Values from experiment

V (for D) was studied experimentally, and its diffusion prefactor D0 equals 0.00038 cm²/s.